compound & method & static permittivity \\
\hline
PbS (300 K) & experiment & 161 \\
CdS (hexagonal (6mm), in the basal plane) & experiment & 9.3 \\
Sm2BaZnO5 (ceramic, at microwave frequency) & experiment & 20 \\
SrTiO3 (film, highest value, optimised Sr/Ti ratio, ALD film annealed at 500 C in air, ITO and Al electrodes) & experiment & 180 \\
KH2PO4 (constant strain (clamped), in the basal plane) & experiment & 42 \\
Ba0.06Bi0.47Na0.47TiO3 (ceramic) & experiment & 580 \\
K3Li2Nb5O15 (tungsten bronze, Nb-rich crystal, 55.0 mol% Nb2O5, along c, 298 K) & experiment & 145 \\
Mg2Al4Si5O18 (ceramic, cordierite, at 9.375 GHz, 97% dense, 299 K) & experiment & 4.4 \\
Sr(NO3)2 & experiment & 5.2 \\
SrTiO3 (film, laser-deposited film, 298 K) & experiment & 140 \\
Ba8Ta4.48Ti2.4O24 (ceramic, at microwave frequency) & experiment & 34 \\
Ba3Zn0.8Co0.2Nb2O9 (ceramic, microwave frequency) & experiment & 40 \\
Sr0.73Ba0.27Nb2O6 (along c) & experiment & 8200 \\
LaAlO3 (approximate) & experiment & 25 \\
PbTiO3 (ceramic, at 10 kHz, 298 K) & experiment & 230 \\
TiO2 (ceramic, at 100 MHz, 298 K) & experiment & 104 \\